Reported measurements

formula & method & linear thermal expansion coefficient [10⁻⁶/K] \\
\hline
Sn (293 K) & experiment & 22.3 \\
ZnTe (F-43m, zincblende, 300 K) & experiment & 8.4 \\
AlN (hexagonal, along a) & experiment & 5.27 \\
NaPO3 (amorphous) & experiment & 22 \\